Experimental results

## HgS (P3221, α, in the basal plane)
Experimental results
static permittivity: 18.2

## ((K0.49Na0.49Li0.02)(Nb0.8Ta0.2)O3)0.95(CaZrO3)0.05 (ceramic, 001-textured, F001 90%, approximate)
Experimental results
static permittivity: 1500

## CeO2
Experimental results
static permittivity: 26

## PbMn0.0335W0.0165Ti0.48Zr0.47O3 (ceramic, sintered solid solution)
Experimental results
static permittivity: 1260

## BaTiO3 (ceramic, coarse-grained)
Experimental results
static permittivity: 1200

## Mg3Gd4Al44O75 (ceramic, magnetoplumbite, microwave, nominal composition, minor unknown phase, 298 K)
Experimental results
static permittivity: 18.3

## LiTaO3 (trigonal (3m), high frequency (clamped), along c)
Experimental results
static permittivity: 43

## (K0.38Na0.52Li0.04)(Nb0.86Ta0.10Sb0.04)O2.97 (ceramic, perovskite, at 1 MHz)
Experimental results
static permittivity: 1060

## CaNdAlO4 (I4/mmm, K2NiF4 type, at 1 MHz)
Experimental results
static permittivity: 20

## KAl3Si3O10(OH)2 (mica, at 60 Hz and 1 kHz, 293 K)
Experimental results
static permittivity: 6.9

## MgNb2O6 (5-500 kHz, along b, 298 K)
Experimental results
static permittivity: 20.9

## Bi4Ti3O12 (film, at 1 MHz, 3.6 um film on n-type (100) Si, from maximum capacitance)
Experimental results
static permittivity: 193